By experiment, one obtains for Y2Fe17 a Curie temperature of 325 K.